compound, source, Schottky barrier for holes [eV]
"Si (p-type, with Au)", measured, 0.34
"SiC (P63mc, 6H, p-type, with Au)", measured, 1.07
"InSb (interface Fermi level relative to valence band maximum, with Au)", measured, 0
"GaP (Fermi level above valence maximum at interface, from Schottky barrier data, with Au)", measured, 0.94
"CdTe (interface Fermi level above valence-band maximum, with Au)", measured, 0.68
"Si (p-type, approximate, with Au, 300 K)", measured, 0.3
"InP ((100) face, p-type, in air, with Ru)", measured, 0.57
"AlSb (vacuum cleaved, with Au, 300 K)", measured, 0.53
"GaN (film, p-type, Au/Ni contact annealed 400 C in air, thermionic-emission analysis, with Ni)", measured, 0.42
"Si ((111) face, (7x7)i interface, laterally homogeneous, with Cs)", measured, 0.63
"GaAs (vacuum-cleaved surface, with Al, 298 K)", measured, 0.5
"Si ((100) face, p-type, with Ti)", measured, 0.6
"AlAs (Fermi level above valence maximum at interface, from Schottky barrier data, with Au)", measured, 0.96
"Si (p-type, with Cu)", measured, 0.51
"SiC (P63mc, (0001) face, 4H, p-type, contact annealed at 300 C, ideality factor 1.07, with Ti)", measured, 1.94
"GaAs ((110) face, p-type, chemically etched surface, with Ni, 300 K)", measured, 0.58
"Si (optical barrier height, p-type Si, with NiSi)", measured, 0.4
"Si (p-type Si, with NiSi2)", measured, 0.43
"CdTe (p-type, with Pt)", measured, 0.75
GaAs (with Au), measured, 0.5
"C (diamond, with Au, 300 K)", measured, 1.35
"Si (thick diode, with Al)", measured, 0.58
"Cu2O (interface formed by partial thermal oxidation of Cu, with Cu)", measured, 0.7
"Si (with Ag, 300 K)", measured, 0.54
"SiC (P63mc, (0001) face, 4H, p-type, contact annealed at 500 C, ideality factor 1.08, with Ti0.58W0.42)", measured, 1.91
"CuGaS2 (effective, ideality factor 1.22, with Au)", measured, 0.56
"C (Fd-3m, (100) face, diamond, oxygen-terminated surface, with Zr)", measured, 0.9
"SiC (4H, before anneal, with Ti)", measured, 1.94
"C (Fd-3m, (111) face, diamond, p-type, not corrected for image-force lowering, with Al)", measured, 2.2
"GaAs (vacuum cleaved, with Au, 77 K)", measured, 0.46
"Si (p-type, 1e14 cm-3 doping, evaporated metal, with Cu, 298 K)", measured, 0.71
"Zn3P2 (1e+17 carriers per cm³, with Be, 300 K)", measured, 0.73